{"formula": "Cu3Au (cubic, adiabatic, 298 K)", "source": "experimental", "elastic constant C12 [GPa]": 138}
{"formula": "Pb (fcc, 298 K)", "source": "experimental", "elastic constant C12 [GPa]": 41}
{"formula": "MgAl2O4 (Fd-3m, spinel, 298 K)", "source": "experimental", "elastic constant C12 [GPa]": 155}
{"formula": "RbCl (Fm-3m, NaCl type, 298 K)", "source": "experimental", "elastic constant C12 [GPa]": 6.2}
{"formula": "SrTiO3 (cubic, 298 K)", "source": "experimental", "elastic constant C12 [GPa]": 101}
{"formula": "Ni", "source": "experimental", "elastic constant C12 [GPa]": 157}
{"formula": "PbSe (cubic, 195.8 K)", "source": "experimental", "elastic constant C12 [GPa]": 20}
{"formula": "Ge (high purity, 77 K)", "source": "experimental", "elastic constant C12 [GPa]": 49}
{"formula": "NaBrO3 (298 K)", "source": "experimental", "elastic constant C12 [GPa]": 18}
{"formula": "Na0.71Ca0.29Al1.29Si2.71O8 (plagioclase)", "source": "experimental", "elastic constant C12 [GPa]": 42}
{"formula": "Al2SiO5 (andalusite, 298 K)", "source": "experimental", "elastic constant C12 [GPa]": 98}
{"formula": "ZnTe (300 K)", "source": "experimental", "elastic constant C12 [GPa]": 41}
{"formula": "Co (P63/mmc, hcp)", "source": "experimental", "elastic constant C12 [GPa]": 166}
{"formula": "Na0.44Ca0.56Al1.56Si2.44O8 (plagioclase)", "source": "experimental", "elastic constant C12 [GPa]": 52}
{"formula": "Co79Al10W11 (Pm-3m, L1_2, at liquid helium temperature)", "source": "experimental", "elastic constant C12 [GPa]": 172}
{"formula": "KBr", "source": "experimental", "elastic constant C12 [GPa]": 6}
{"formula": "K (295 K)", "source": "experimental", "elastic constant C12 [GPa]": 3.1}
{"formula": "ZnTe (cubic, constant E, 298 K)", "source": "experimental", "elastic constant C12 [GPa]": 41}
{"formula": "ZnS (cubic, constant E, 77 K)", "source": "experimental", "elastic constant C12 [GPa]": 67}
{"formula": "Ni (cubic, magnetically saturated, 298 K)", "source": "experimental", "elastic constant C12 [GPa]": 152}
{"formula": "Mg2Si (Fm-3m)", "source": "experimental", "elastic constant C12 [GPa]": 22}
{"formula": "Rb (298 K)", "source": "experimental", "elastic constant C12 [GPa]": 2.5}
{"formula": "Bi (trigonal, 295 K)", "source": "experimental", "elastic constant C12 [GPa]": 25}
{"formula": "CdTe (300 K)", "source": "experimental", "elastic constant C12 [GPa]": 37}
{"formula": "LiNbO3 (299 K)", "source": "experimental", "elastic constant C12 [GPa]": 55}
{"formula": "ZnSe (298 K)", "source": "experimental", "elastic constant C12 [GPa]": 49}
{"formula": "KCl", "source": "experimental", "elastic constant C12 [GPa]": 6.4}
{"formula": "CsBr (Pm-3m, CsCl type, adiabatic, 286 K)", "source": "experimental", "elastic constant C12 [GPa]": 8.3}
{"formula": "ZnS (298 K)", "source": "experimental", "elastic constant C12 [GPa]": 65}
{"formula": "Mg0.8Fe0.2SiO3 (orthorhombic)", "source": "experimental", "elastic constant C12 [GPa]": 71}
{"formula": "KI (Fm-3m, NaCl structure, adiabatic, 4.2 K)", "source": "experimental", "elastic constant C12 [GPa]": 2.2}
{"formula": "Ir (298 K)", "source": "experimental", "elastic constant C12 [GPa]": 256}